According to lab measurements, Mg3Al2Si3O12 (pyrope, 298 K) has a bulk modulus of 174 GPa.
In the laboratory, Hf (298 K) shows a bulk modulus of 109 GPa.
In the laboratory, Mg1.8Fe0.2SiO4 (Pnma, olivine, adiabatic, 600 K) shows a bulk modulus of 124 GPa.